Another example is Cs2Hg3S4, with a band gap of 2.81 eV.

The conduction band of La2O2SO4 lies 5.3 eV above its valence band.

Nd4InSbS9 is a semiconductor with a band gap of about 2.12 eV.

Cu3AsS3's band gap is 1.0 eV.